[experimental] Ga2O3 (C2/m, (-201) face, β, graphitic carbon contact, after annealing at 595 K in N2, with C): Schottky barrier for electrons = 1.5 eV
[experimental] SiC (P63mc, film, (0001) face, 4H, n-type, as deposited, non-ideal diode (ideality factor 1.35), with Pd): Schottky barrier for electrons = 0.71 eV